formula, source, static permittivity
"Ba3NiNb2O9 (ceramic, at microwave frequency)", lab-measured, 31
"BaBi2Ta2O9 (film, orthorhombic layered perovskite, 5% excess Bi, annealed at 700 C)", lab-measured, 94.9
"Al(OH)3 (gibbsite, natural mineral)", lab-measured, 8.37
"La3Ga5.5Ta0.5O14 (langatate, along a)", lab-measured, 18.27
SrZrO3 (ceramic), lab-measured, 30
"Pb0.95Sr0.05(Zn0.0667Nb0.1333Zr0.4Ti0.4)O3 (ceramic, perovskite)", lab-measured, 2200
"Na0.8Ca0.2Al1.2Si2.8O8 (ceramic, plagioclase, microwave frequency, slow-cooled, sintered at 1100 C)", lab-measured, 5.8
"Al2O3 (ceramic, alumina substrate, at 9.9 GHz)", lab-measured, 10.7